Reported measurements

La1.81Sr0.19CuO4 | measured | superconducting temperature 33 K
HfMo2 (hP24 (Ni2Mn type)) | measured | superconducting temperature 0.05 K